Reported measurements

Ti2SC (MAX phase) | measured | bulk modulus 191 GPa
Ag (isothermal, 80 K) | measured | bulk modulus 107 GPa
Ni2SiO4 (Fd-3m, spinel) | measured | bulk modulus 223 GPa
RbCl (from single-crystal elastic constants, 210 K) | measured | bulk modulus 18 GPa